formula	unit cell (experimental)
Mn2Sb (P4/nmm, C38)	a = 4.08 Å, c = 6.55 Å
Ca1.01Ce0.32U0.52Hf0.23Ti1.95O7 (Fd-3m, pyrochlore, average EDS composition, 298 K)	a = 10.5 Å
LaPb3 (Pm-3m, ordered Cu3Au type)	a = 4.903 Å
Ag3.3Al (like A13)	a = 6.92 Å
Li1.05Fe0.85Ti1.1O4 (Fd-3m, spinel, annealed sample)	a = 8.356 Å
Gd2Fe17C3	a = 8.68 Å, c = 12.69 Å
Ba2Ce(CO3)3F (kukharenkoite-(Ce))	a = 13.374 Å, b = 5.101 Å, c = 6.653 Å
Ni75Al23Fe2 (Pm-3m, polycrystal, L12)	a = 3.566 Å